C (diamond, acceptor, substitutional, ground state, for B) | measured | defect level above the valence band 370 meV
GaAs (acceptor, optical activation energy, slightly doped, for Ge) | measured | defect level above the valence band 40 meV
GaAs (film, acceptor, for Mn) | measured | defect level above the valence band 113 meV
InSb (acceptor, for Au) | measured | defect level above the valence band 43 meV
CuInSe2 (acceptor, for Se interstitial) | measured | defect level above the valence band 135 meV
Al0.1Ga0.9As (film, Fe-related hole trap, apparent activation energy, LPE, for Fe) | measured | defect level above the valence band 560 meV
GaAs (shallow acceptor, for Cd, 5 K) | measured | defect level above the valence band 35 meV
GaP (acceptor, P site, for C, 2 K) | measured | defect level above the valence band 54 meV
GaAs (acceptor, As site, optical binding energy, for Ge) | measured | defect level above the valence band 40 meV
GaAs (acceptor, on Ga site, for Mg) | measured | defect level above the valence band 29 meV
GaAs (acceptor, for Be) | measured | defect level above the valence band 28 meV
CuInS2 (acceptor, In-rich, for Cu vacancy) | measured | defect level above the valence band 100 meV